Values from experiment

composition, source, optical gap [eV]
"Sn1.03S (Pnma, film, herzenbergite, orthorhombic, direct Tauc plot; near-stoichiometric film heated at 400 C, Tauc plot)", measured, 1.26